Measured properties

| composition | density [g/cm³], measured |
|---|---|
| HfN (fcc) | 13.94 |
| MgCO3(H2O)3 (nesquehonite, given as specific gravity) | 1.852 |